compound, source, Pockels coefficient [pm/V]
"Pb0.92La0.08(Zr0.65Ti0.35)0.98O3 (film, r13, (101)-oriented film on SrTiO3)", experimental, 24
"LiIO3 (at 633 nm, hexagonal, r51, clamped)", experimental, 3.3
"NaClO3 (at 633 nm, r63 (= r41), adiabatic, about 10 kHz)", experimental, 0.4
"Ba2NaNb5O15 (orthorhombic, r33)", experimental, 48
"CdTe (at 23350 nm, r41, unclamped)", experimental, 5.5
"LiNbO3 (r13, approximate)", experimental, 8.6
"NH4H2AsO4 (tetragonal, point group -42m, r63, unclamped)", experimental, 9.2
"KNbO3 (perovskite, orthorhombic mm2, r13)", experimental, 28
"Ba2NaNb5O15 (r13, unclamped)", experimental, 15
"CdS (at 1150 nm, r42, unclamped)", experimental, 2
"KNbO3 (at 633 nm, r42, unclamped, absolute value, ferroelectric mm2 phase)", experimental, 380
"Ba2NaNb5O15 (effective rc, unclamped)", experimental, 34
RbH2AsO4 (r63), experimental, 13
"Bi12SiO20 (at 488 nm, r41)", experimental, 4.5
"CdS (at 630 nm, hexagonal 6mm, r13, clamped, magnitude; sign opposite to r33)", experimental, 1.1
LiTaO3 (r13 = r23), experimental, 5.7
"LiNbO3 (at 1150 nm, r22)", experimental, 5.4
"ZnS (at 600 nm, linear coefficient)", experimental, 2.1
"LiTaO3 (trigonal, r22, congruent)", experimental, 1
"LiNbO3 (at 3390 nm, trigonal, r22, clamped)", experimental, 3.1
"Sn2P2S6 (at 633 nm, monoclinic, r331, clamped, 298 K)", experimental, 42
InP (r41), experimental, 1.3
InP (r41), experimental, 1.4
"Ba0.7Sr0.3TiO3 (film, effective linear coefficient r_c)", experimental, 125